## SiO2 (673 K)
Lab-measured results
Vickers hardness: 700 kgf/mm²

## Si (approximate, weakly orientation dependent, 298 K)
Lab-measured results
Vickers hardness: 1100 kgf/mm²

## Ti (iodide titanium, resistance ratio 56)
Lab-measured results
Vickers hardness: 63 kgf/mm²

## Si3N4 (ceramic, hot-pressed)
Lab-measured results
Vickers hardness: 1800 kgf/mm²

## FeAl3 (microhardness)
Lab-measured results
Vickers hardness: 990 kgf/mm²

## Al2O3 (ceramic, HV 30, guide value, 298 K)
Lab-measured results
Vickers hardness: 1700 kgf/mm²

## Fe0.879Si0.121 (6.5 wt% Si)
Lab-measured results
Vickers hardness: 395 kgf/mm²

## ZrN (Fm-3m, rock salt)
Lab-measured results
Vickers hardness: 1480 kgf/mm²